Task: give the experimental result for CeInPt4 (cubic, Curie-Weiss fit 100-300 K, for Ce, 100 to 300 K).
Answer: effective paramagnetic moment 2.5 μB

Q: What effective paramagnetic moment has been measured for K2MnF5(H2O) (P21/m, for Mn, 293 K)?
A: 3.3 μB.

Q: What effective paramagnetic moment has been measured for CrCl2 (for Cr, 300 K)?
A: 5.1 μB.

Task: give the experimental result for YbCuAl (Fe2P type, for Yb).
Answer: effective paramagnetic moment 4.3 μB

Q: What effective paramagnetic moment has been measured for NdRu4Sb12 (Im-3, filled skutterudite, for Nd)?
A: 3.5 μB.

Q: What effective paramagnetic moment has been measured for Rb2RuCl6 (for Ru, 296 K)?
A: 3 μB.

Task: give the experimental result for (NH4)2Co(SO4)2(H2O)6 (high-spin, for Co).
Answer: effective paramagnetic moment 5.1 μB

Task: give the experimental result for Bi1.2Mn0.8Ti1.6O7 (Fd-3m, pyrochlore, oxygen-deficient (O7-δ), moment at the stated temperature, for Mn, 180 K).
Answer: effective paramagnetic moment 3.8 μB